Laboratory data

SiC (nominal value, 300 K) was studied experimentally, and its Young's modulus equals 400 GPa.
As measured, Cu (fcc, maximum over crystal directions) is found to have a Young's modulus of 191 GPa.
As measured, Ge0.05Se0.95 (amorphous) is found to have a Young's modulus of 11 GPa.
Ba6Dy2Al4O15 (ceramic, about 96% dense ceramic, 298 K) was studied experimentally, and its Young's modulus equals 103 GPa.
As measured, Cu (commercially pure) is found to have a Young's modulus of 124 GPa.
As measured, Cd (P63/mmc, hcp) is found to have a Young's modulus of 50 GPa.
Pt (annealed, 773 K) was studied experimentally, and its Young's modulus equals 149 GPa.
Ca10(PO4)6(OH)2 (ceramic, hydroxyapatite, 98% dense, hot isostatically pressed) was studied experimentally, and its Young's modulus equals 116 GPa.